Laboratory data

- YVO4 (298 K): density (experimental) 4.22 g/cm³
- TiB2 (P6/mmm, AlB2 type (C32)): density (experimental) 4.53 g/cm³